Reported measurements

OsO4 (white) | measured | heat of fusion 2.34 kcal/mol